## AmO2 (Fm-3m, CaF2 type)
Measured results
magnetic order: antiferromagnetic

## SmFeO3 (orthorhombic orthoferrite, canted, weak net moment along a, 298 K)
Measured results
magnetic order: antiferromagnetic

## NiMn (ordered face-centered tetragonal)
Measured results
magnetic order: antiferromagnetic

## UGa2 (P6/mmm, AlB2 type)
Measured results
magnetic order: ferromagnetic

## V3Se4 (C2/m, Cr3S4 type)
Measured results
magnetic order: antiferromagnetic

## Sm (hexagonal)
Measured results
magnetic order: antiferromagnetic

## CrTe2 (1T)
Measured results
magnetic order: ferromagnetic

## Pd2MnSn (Heusler)
Measured results
magnetic order: ferromagnetic